- Pt (film, at 600 nm, electrolytically deposited, normal incidence): reflectance (experimental) 64 %
- FeO(OH) (Cmc21, at 546 nm, lepidocrocite, γ, minimum over polarisation): reflectance (experimental) 11 %
- Pb4FeSb6S14 (P21/c, at 580 nm, jamesonite, R1, minimum for polarised light): reflectance (experimental) 33 %
- Ir (at 2480 nm): reflectance (experimental) 94 %
- Pb9Sb8S21 (C2/c, at 580 nm, R1 polarisation): reflectance (experimental) 35 %
- Sr (at 400 nm, smooth surface, 298 K): reflectance (experimental) 61 %
- Ni (film, at 2000 nm): reflectance (experimental) 83 %
- Pt (film, at 10000 nm, normal incidence, mirror coating): reflectance (experimental) 96 %
- Se (at 10000 nm, crystalline): reflectance (experimental) 30 %
- Zn (at 2000 nm): reflectance (experimental) 92 %
- Se (at 490 nm, computed from measured optical constants): reflectance (experimental) 35 %
- Si3N4 (amorphous, at 1240 nm, noncrystalline): reflectance (experimental) 11 %
- CuSbS2 (Pnma, at 640 nm, chalcostibite, R2, natural mineral): reflectance (experimental) 38 %
- CuSe (at 470 nm, klockmannite, in the basal plane): reflectance (experimental) 16 %
- TlAg2Au3Sb10S10 (at 700 nm, criddleite, R2, higher reflectance of anisotropic section): reflectance (experimental) 34 %
- Be (at 400 nm, polished, near-normal incidence): reflectance (experimental) 48 %
- GaAs (at 206.6 nm): reflectance (experimental) 55 %
- C (P63/mmc, at 700 nm, graphite, along c): reflectance (experimental) 7 %
- CuFe2S3 (at 540 nm, cubanite, minimum): reflectance (experimental) 36 %
- Al (at 1200 nm): reflectance (experimental) 91 %
- Co (at 2000 nm): reflectance (experimental) 72 %
- Ni (at 2000 nm, electrolytic, polished): reflectance (experimental) 84 %
- WC (at 589 nm): reflectance (experimental) 44 %
- CuFeS2 (at 546 nm, chalcopyrite, mean, in air): reflectance (experimental) 43 %